Measured properties

| formula | hole mobility [cm²/(V s)], lab-measured |
|---|---|
| Si (B-implanted layer, B concentration 1e20 cm-3, drift) | 47.7 |
| Ge (p-type, Ga-doped, 297 K Hall coefficient 240 cm3/C, Hall, 77 K) | 5600 |
| GaAs (F-43m, zincblende, approximate, doping below 1e15 cm-3, 77 K) | 9000 |
| Ge (Fd-3m, cubic, heavy holes, 300 K) | 1860 |
| In0.53Ga0.47As (film, undoped, approximate) | 300 |
| Zn3P2 (P42/nmc, tetragonal) | 20 |
| CdSe | 10 |
| CuGaO2 (film, 1.7e+18 carriers per cm³, p-type, Hall) | 0.23 |
| ZnO (film, 4.7e+18 carriers per cm³, p-type, P-doped, sputtered on c-plane sapphire) | 1.15 |
| MnO (small polaron holes in Mn 3d levels, 1273 K) | 0.2 |
| GaSb (300 K) | 700 |
| GaP (F-43m, 2e+17 carriers per cm³, zinc blende, approximate, copper-doped, strongly compensated, Hall) | 100 |